CsCoF3 | measured | Curie-Weiss temperature -60 K
UAsSe (P4/nmm, ZrSiS type) | measured | Curie-Weiss temperature -195 K
KO3 | measured | Curie-Weiss temperature -34 K
MgAl0.1Mn1.9O4 (tetragonal spinel) | measured | Curie-Weiss temperature -454 K
Li3Ni2SbO6 (C2/m, polycrystal, approximate, Curie-Weiss fit above 100 K) | measured | Curie-Weiss temperature 8 K
TmNiAl (Fe2P type) | measured | Curie-Weiss temperature -11 K
SrYb2S4 (Pnma, CaFe2O4 type) | measured | Curie-Weiss temperature -38 K
Rh0.4Co1.6MnSn (Fm-3m, L2_1 Heusler) | measured | Curie-Weiss temperature 792 K
CeMn2Si2 | measured | Curie-Weiss temperature 330 K
USb2 (P4/nmm, Cu2Sb type) | measured | Curie-Weiss temperature 18 K
KO2 (I4/mmm, CaC2 type, room-temperature phase) | measured | Curie-Weiss temperature -18 K
Tm2(SO4)3 (fit with temperature-independent term) | measured | Curie-Weiss temperature -41.6 K
Ni0.6176Cu0.3261Si0.0563 (fcc, modified Curie-Weiss fit with Pauli term) | measured | Curie-Weiss temperature 50 K
Dy (along a) | measured | Curie-Weiss temperature 169 K
CrI3 (hexagonal) | measured | Curie-Weiss temperature 70 K
Ce2Tl (fit above about 73 K) | measured | Curie-Weiss temperature -33 K
NpO2 (Fm-3m, CaF2 type) | measured | Curie-Weiss temperature -70 K
LaTi0.1Co0.9O3 | measured | Curie-Weiss temperature -375 K
Rh0.99Fe0.01 (fcc, dilute Fe moments in Rh host) | measured | Curie-Weiss temperature -14 K
MnCr2S4 (C2/m, monoclinic NiAs-defect high-pressure form, Curie-Weiss fit above 150 K) | measured | Curie-Weiss temperature -325 K
KMnCl3 (β, fit above 24.3 K) | measured | Curie-Weiss temperature 1.5 K
CrSb (approximate) | measured | Curie-Weiss temperature -1000 K
CuBrCa2Nb3O10 (P4/mmm) | measured | Curie-Weiss temperature 4.6 K
RbFeCl3 (fit above 80 K) | measured | Curie-Weiss temperature 8 K
Co0.99Ni0.01Sb3 (polycrystal, undoped CoSb3 susceptibility subtracted) | measured | Curie-Weiss temperature -19.85 K
NdN | measured | Curie-Weiss temperature 24 K
Y2Co7B3 | measured | Curie-Weiss temperature 337 K
GdAg2Si2 | measured | Curie-Weiss temperature -29.4 K
Pb0.944Gd0.056Te (Curie-Weiss fit with diamagnetic host term) | measured | Curie-Weiss temperature -1.8 K
Fe0.03Cr0.965V0.005 (modified Curie-Weiss fit above Neel temperature) | measured | Curie-Weiss temperature -14.8 K
ZnCr2O4 (spinel) | measured | Curie-Weiss temperature -350 K
KMnF3 (Curie-Weiss fit above 200 K) | measured | Curie-Weiss temperature -158 K